Reported measurements

Cr7C3 (P31c, hexagonal) was studied experimentally, and its density equals 6.92 g/cm³.